As measured, W ((111) face, M-H bond energy, relative to free H atoms, derived from H2 desorption energy, for H) is found to have a heat of adsorption of 70 kcal/mol.
W (desorption energy, for Ba) was studied experimentally, and its heat of adsorption equals 87 kcal/mol.
W (desorption activation energy, dilute layer, mean of two values, for Th) was studied experimentally, and its heat of adsorption equals 191 kcal/mol.
As measured, C (powder, uncoated graphitized carbon, low coverage, for benzene, 373 to 423 K) is found to have a heat of adsorption of 9.8 kcal/mol.
Ni (catalyst, initial differential heat, for NH3, 273 to 293 K) was studied experimentally, and its heat of adsorption equals 11 kcal/mol.
As measured, Ni ((110) face, initial heat, low coverage, for H2) is found to have a heat of adsorption of 22 kcal/mol.
Mn2O3 (chemisorption, low coverage, surface pre-reduced in hydrogen, for O2, 298 K) was studied experimentally, and its heat of adsorption equals 22 kcal/mol.
As measured, W (for Cs) is found to have a heat of adsorption of 64 kcal/mol.
As measured, MnCl2 (zero surface coverage, for 3-chloropentane, 343 to 368 K) is found to have a heat of adsorption of 11 kcal/mol.
As measured, Ta (metal-hydrogen bond energy, relative to free H atoms, for H) is found to have a heat of adsorption of 71 kcal/mol.
As measured, ThO2 (van der Waals adsorption, for C2H5OH, 325 to 373 K) is found to have a heat of adsorption of 10 kcal/mol.
Pd ((110) face, for O2) was studied experimentally, and its heat of adsorption equals 80 kcal/mol.
As measured, C (graphite, graphitized carbon black, initial differential heat, approximate, for ethanol) is found to have a heat of adsorption of 6.9 kcal/mol.
As measured, Cu (chemisorption, for H2) is found to have a heat of adsorption of 8 kcal/mol.
As measured, Fe (dilute layer, chemisorption, for N2) is found to have a heat of adsorption of 40 kcal/mol.
As measured, Pd ((111) face, desorption energy, zero coverage, for CO) is found to have a heat of adsorption of 32 kcal/mol.
Pt (film, initial heat, for CO) was studied experimentally, and its heat of adsorption equals 50 kcal/mol.
Mn2O3 (chemisorption, low coverage, surface pre-reduced in hydrogen, for CO2, 298 K) was studied experimentally, and its heat of adsorption equals 17 kcal/mol.
As measured, Ta (film, initial value, falls with coverage, for O2, 298 K) is found to have a heat of adsorption of 212 kcal/mol.
Ni ((111) face, M-H bond energy, relative to free H atoms, derived from H2 desorption energy, for H) was studied experimentally, and its heat of adsorption equals 63 kcal/mol.
Mo (physical adsorption, for Xe) was studied experimentally, and its heat of adsorption equals 8 kcal/mol.
As measured, BN (powder, hexagonal, converted to 0 K, heterogeneous surface, for C6H6) is found to have a heat of adsorption of 11 kcal/mol.
As measured, W ((100) face, bond energy relative to gaseous O atom, for O) is found to have a heat of adsorption of 136 kcal/mol.
As measured, Ag ((111) face, for CO) is found to have a heat of adsorption of 6.5 kcal/mol.